Researchers measured TlInSe1.8S0.2 (I4/mcm, TlSe type, indirect gap, optical absorption) and found that its pressure slope of the gap is -143 meV/GPa. Researchers measured GaAs (direct gap, linear coefficient, optical absorption, 300 K) and found that its pressure slope of the gap is 108 meV/GPa. When CdSnAs2 (300 K) is measured, the pressure slope of the gap is 160 meV/GPa. Researchers measured C (Fd-3m, diamond, indirect gap) and found that its pressure slope of the gap is 5 meV/GPa. Researchers measured ZnS and found that its pressure slope of the gap is 67 meV/GPa. When CdSe (direct gap E0) is measured, the pressure slope of the gap is 60 meV/GPa. Researchers measured MoS2 (monolayer, photoluminescence peak shift, free-standing, direct, photoluminescence, 298 K) and found that its pressure slope of the gap is 24 meV/GPa. Researchers measured CdS (direct gap E0) and found that its pressure slope of the gap is 49 meV/GPa. Researchers measured InSb (F-43m, zincblende, direct gap, linear coefficient) and found that its pressure slope of the gap is 150 meV/GPa. Researchers measured Si (Fd-3m, diamond, indirect gap) and found that its pressure slope of the gap is -14 meV/GPa. When FeS2 (Pa-3, pyrite, linear decrease up to 28 GPa) is measured, the pressure slope of the gap is -11 meV/GPa. Researchers measured GaAs and found that its pressure slope of the gap is 110 meV/GPa. When Al0.25Ga0.75As (linear coefficient of quadratic fit, photoluminescence) is measured, the pressure slope of the gap is 122 meV/GPa. Researchers measured GaAs (conduction band edge shift under hydrostatic pressure) and found that its pressure slope of the gap is 110 meV/GPa. When Si (Fd-3m, diamond) is measured, the pressure slope of the gap is -15 meV/GPa. Researchers measured GaP (300 K) and found that its pressure slope of the gap is -11 meV/GPa. Researchers measured PbS (conduction minimum at L) and found that its pressure slope of the gap is -92 meV/GPa. When PbWO4 (I41/a, scheelite, direct gap) is measured, the pressure slope of the gap is -62 meV/GPa. Researchers measured GaAs (direct) and found that its pressure slope of the gap is 117 meV/GPa. When ZnS (β) is measured, the pressure slope of the gap is 57 meV/GPa. When GaP (indirect, valence band to X minimum) is measured, the pressure slope of the gap is -10 meV/GPa. When As2Se3 (300 K) is measured, the pressure slope of the gap is -170 meV/GPa. Researchers measured GaN (P63mc, wurtzite, hydrostatic, substrate removed) and found that its pressure slope of the gap is 42 meV/GPa.